Experiment gives SiO2 (amorphous, at 488 nm, glass) a refractive index of 1.463.

Experiments find that GaP (at 82.6 nm) has a refractive index of 0.748.

Experiments find that Pb4Zn2(SO4)(SiO4)(Si2O7) (at 589 nm, queitite, middle principal value) has a refractive index of 1.901.

Experiments find that KAlSi3O8 (at 589 nm, orthoclase, mean index, moonstone variety) has a refractive index of 1.53.

Experiments find that TiO2 (film, average over film preparations) has a refractive index of 2.3.

Experiments find that Gd2(MoO4)3 (at 457.9 nm, least principal value) has a refractive index of 1.8758.

Experiment gives Ca2B5SiO9(OH)5 (at 589 nm, howlite, greatest principal value) a refractive index of 1.605.

Experiments find that NiSO4(H2O)7 (at 486 nm, middle principal value) has a refractive index of 1.4949.

Experiments find that (NH4)2Pu(NO3)6 (at 589 nm, least principal value) has a refractive index of 1.633.

Experiments find that SiO2 (P3221, at 589 nm, quartz, along c) has a refractive index of 1.553.

Experiment gives Ce2Al22O36 (β-Al2O3 type, Nm) a refractive index of 1.8.

Experiments find that TiO2 (film, at 550 nm) has a refractive index of 2.7.

Experiment gives Ge (at 10000 nm, 298 K) a refractive index of 4.004.

Experiment gives Ge (film, at 2000 nm, deposited at 30 C) a refractive index of 4.4.

Experiments find that Ca3(PO4)2 (at 589 nm, whitlockite, natural crystal, minor Fe, Mg, Mn for Ca, in the basal plane) has a refractive index of 1.629.

Experiments find that SiO2 (C2/c, at 589 nm, coesite, greatest principal value) has a refractive index of 1.599.

Experiment gives TiO2 (P42/mnm, at 410 nm, rutile, along c) a refractive index of 3.3408.

Experiments find that Al2O3 (R-3c, at 694.3 nm, corundum, ruby, 0.05 wt% Cr2O3, along c, 298 K) has a refractive index of 1.755.

Experiment gives Cr2O3 (film, at 632.8 nm) a refractive index of 2.219.

Experiment gives InF3 (at 589 nm, along c) a refractive index of 1.43.

Experiments find that FeO(OH) (at 589 nm, goethite (α), single value) has a refractive index of 2.39.

Experiment gives Ca1.5Mn0.5SiO3(OH)2 (Pbca, at 589 nm, poldervaartite, middle principal value) a refractive index of 1.64.

Experiment gives CaAl2Si2O8 (at 589 nm, anorthite, natural, An content probably slightly below 100, greatest principal value) a refractive index of 1.5885.

Experiment gives Mg3B7O13Cl (at 589 nm, boracite, greatest principal value) a refractive index of 1.668.

Experiments find that Fe(ClO4)2(H2O)6 (at 589 nm) has a refractive index of 1.493.

Experiments find that KAl2(AlSi3O10)(OH)2 (at 589 nm, muscovite) has a refractive index of 1.6.

Experiment gives KAl3Si3O10(OH)2 (at 535 nm, muscovite, least principal value) a refractive index of 1.5635.

Experiments find that Mg7(SiO4)3F2 (at 589 nm, humite, greatest principal value) has a refractive index of 1.63.

Experiment gives KAlSiO4 (at 589 nm, kaliophylite, greatest principal value) a refractive index of 1.537.

Experiments find that (NH4)2SO4 (at 589 nm, greatest principal value, 353 K) has a refractive index of 1.5291.

Experiment gives InAs (approximate) a refractive index of 3.5.

Experiments find that MgO (at 1013.98 nm, periclase, 296.45 K) has a refractive index of 1.7226.